According to lab measurements, Ag6B10S18 (C2/c, calculated from X-ray cell) has a density of 2.948 g/cm³.
In the laboratory, Mn (P4132, β, 293 K) shows a density of 7.26 g/cm³.